Researchers measured Ni ((100) face) and found that its work function is 5.3 eV. Researchers measured W ((100) face) and found that its work function is 4.63 eV.